Measured properties

Yb0.13Ba0.10Co4Sb12 (polycrystal, skutterudite, melt-spun and SPS sintered) | experimental | Young's modulus 139 GPa
In (80 K) | experimental | Young's modulus 18.4 GPa
Er | experimental | Young's modulus 75 GPa
Ti (973 K) | experimental | Young's modulus 58.84 GPa
Pt0.552Rh0.448 (30 wt% Rh, 1373 K) | experimental | Young's modulus 202.8 GPa
MgO (whisker) | experimental | Young's modulus 310 GPa
ZrC (Fm-3m, B1) | experimental | Young's modulus 400 GPa
SiC (reinforcing fibre, axial modulus) | experimental | Young's modulus 450 GPa
Si3N4 (ceramic, hot-pressed, 0% open porosity) | experimental | Young's modulus 320 GPa
SiC (ceramic, direct-sintered, 3.15 g/cm3, 293 K) | experimental | Young's modulus 410 GPa
Ta (approximate, drawn wire 0.08 mm diameter) | experimental | Young's modulus 186.33 GPa
BaTiO3 (ceramic, high purity ceramic, density 5.9 g/cm3) | experimental | Young's modulus 125 GPa
Hf0.2Ta0.2Ti0.2W0.2Zr0.2C (fcc lattice) | experimental | Young's modulus 473 GPa
Ti0.692Nb0.302V0.006 (polycrystal, β (bcc), coarse-grained, before hydrostatic extrusion; Poisson's ratio assumed 0.41) | experimental | Young's modulus 62.7 GPa
Ti (polycrystal, commercial purity, unalloyed grades, 294 K) | experimental | Young's modulus 107 GPa
Ti (polycrystal, alpha, commercially pure) | experimental | Young's modulus 116 GPa
SiO2 (amorphous, fused silica, electrically fused quartz, Type I) | experimental | Young's modulus 72.5 GPa
Au (polycrystal, coarse-grained, 20 K) | experimental | Young's modulus 84 GPa
Ti (P63/mmc, hcp) | experimental | Young's modulus 104 GPa
Si3N4 (amorphous, film, mask membrane, may be nonstoichiometric) | experimental | Young's modulus 250 GPa
Pt | experimental | Young's modulus 170 GPa
As2Se3 (amorphous) | experimental | Young's modulus 17 GPa
Si (film, polycrystalline film, approximate) | experimental | Young's modulus 160 GPa
Ti (polycrystal, commercial purity, grade 1, compressive, typical, 298 K) | experimental | Young's modulus 110 GPa